Experimental results

As measured, Cr3C2 (orthorhombic, theoretical density) is found to have a density of 6.748 g/cm³.

As measured, HgIn2Te4 (defect chalcopyrite (uncertain)) is found to have a density of 6.3 g/cm³.